Cu (polycrystal, drawn, 98.82% Cu) | measured | Young's modulus 122.08 GPa
Co (293 K) | measured | Young's modulus 212 GPa
Cu (polycrystal, oxygen-free copper, hard (cold-worked)) | measured | Young's modulus 120.9 GPa
Ni (whisker, along whisker axis) | measured | Young's modulus 210 GPa
Fe (polycrystal, random orientation) | measured | Young's modulus 212 GPa
Ca5(PO4)3(OH) (ceramic, hydroxyapatite, spark plasma sintered, 298 K) | measured | Young's modulus 121 GPa
Cr (electrodeposited tube, annealed 1 h at 1200 C, approximate) | measured | Young's modulus 235.36 GPa
SiO2 (high quartz, high-temperature phase) | measured | Young's modulus 99.1 GPa
SiC (whisker, along its axis) | measured | Young's modulus 482 GPa
MgO | measured | Young's modulus 275 GPa
Mo (Im-3m, bcc) | measured | Young's modulus 313 GPa
VN (film, cubic, epitaxial (001) film on MgO, derived from measured stiffnesses, along [111]) | measured | Young's modulus 342 GPa
Cu (along [111], 293 K) | measured | Young's modulus 192 GPa
Sb (293 K) | measured | Young's modulus 80 GPa
Pd (Fm-3m, fcc, 293 K) | measured | Young's modulus 115 GPa
PuO2 (Fm-3m, polycrystal, fluorite, 298 K) | measured | Young's modulus 268 GPa
Fe0.83Ga0.17 (along [111]) | measured | Young's modulus 315 GPa
C (film, diamond, ultrananocrystalline, 2-5 nm grains) | measured | Young's modulus 990 GPa
Mn (annealed, 293 K) | measured | Young's modulus 191 GPa
Tb (hexagonal, 298 K) | measured | Young's modulus 57.6 GPa
U (polycrystal, as cast, 298 K) | measured | Young's modulus 205 GPa
Ag (Fm-3m, fcc) | measured | Young's modulus 82.2 GPa
Ni0.812Cu0.188 (polycrystal, wire annealed at 700 C, 292 K) | measured | Young's modulus 184.9 GPa
MoS2 (bulk, in the basal plane) | measured | Young's modulus 240 GPa